Experimental results

| compound | diffusion prefactor D0 [cm²/s], experimental |
|---|---|
| Ta (Im-3m, bcc, for N) | 0.004 |
| Si (for Ga) | 4 |
| Cu0.996In0.004 (polycrystal, for Cu, 1005 to 1145 K) | 2 |
| Ti (polycrystal, β, second of two Arrhenius terms, for Co, 1173 to 1873 K) | 2 |
| Fe (for Pd, 1373 to 1573 K) | 0.41 |